Measurements on Ti4AlN3 (1s, for N) yield a core-level binding energy of 396.9 eV.

By experiment, one obtains for Ga2O3 (O 1s, for O) a core-level binding energy of 530.6 eV.

By experiment, one obtains for CrO2 (O 1s, average of database entries, for O) a core-level binding energy of 529.3 eV.

By experiment, one obtains for Pb (3d5/2, for Pb) a core-level binding energy of 2484 eV.